Values from experiment

formula	bond length (experimental) [Å]
RbH3(SeO3)2 (P212121, I, O(6)-H(2) covalent bond, for O-H, 298 K)	1.02
Hg2SiF6(H2O)2 (for Hg-O)	2.2
ErFeO3 (Pnma, shortest of three Fe-O distances, for Fe-O)	2.002
Al5BO9 (mean over AlO4 tetrahedron, for Al-O, 873 K)	1.752
PuTe (Fm-3m, NaCl type (B1), for Pu-Te)	3.089
NbBe3 (hR12, for Nb-Nb)	2.86
Ti (P63/mmc, hcp, for Ti-Ti, 298 K)	2.896
ZnPS3 (C2/m, for P-P)	2.188
PdSe2 (PdS2 type, within Se2 group, for Se-Se)	2.36
Gd10I16C4 (for C-C)	1.45
Nd0.5Sr0.5CoO3 (R-3c, powder, rhombohedral perovskite, for Co-O, 298 K)	1.9217
S (α, for S-S, 298 K)	2.055
TiO2 (Pbca, brookite, average of the six Ti-O bonds, for Ti-O, 553 K)	1.961
Co2B (I4/mcm, CuAl2 type, for B-B)	2.11
Ni48Ge52 (amorphous, for Ge-Ni, 298 K)	2.29
Cr3Si (Pm-3n, A15 (Cr3Si type), for Cr-Si)	2.546
Nb3S4 (Nb3Te4 type, zigzag chains along c, for Nb-Nb)	2.88
TiTe2 (CdX2 type (layered), for Ti-Te)	2.77
K2MnF5(H2O) (equatorial F, shortest bond, for Mn-F)	1.821
Mo6Se8 (shorter intracluster distance, for Mo-Mo)	2.684
PdSe2 (PdS2 type, elongated pyrites variant, within Se2 group, for Se-Se)	2.36
Ni (for Ni-Ni)	2.486
KClO3 (for Cl-O)	1.46
FeTiO3 (R-3, ilmenite, mean over octahedron, for Fe-O)	2.14
As4S4 (P21/c, realgar (alpha), intramolecular, for As-As)	2.57
Co2(O2)(NH3)10(SCN)4 (bridging peroxo group, for O-O)	1.469
Li3PO4 (mean over LiO4 tetrahedron, second Li site, for Li-O)	1.99
WSe2 (CdX2 type (layered), for W-Se)	2.526
Cs (Im-3m, bcc, for Cs-Cs, 263 K)	5.309
NaF (cation-anion spacing, half the cubic cell edge, for Na-F)	2.31
BaNiS2 (P4/nmm, tetragonal, apical S of square pyramid, for Ni-S)	2.318
RuAs2 (Pnnm, powder, marcasite, four of the six bonds, for Ru-As)	2.468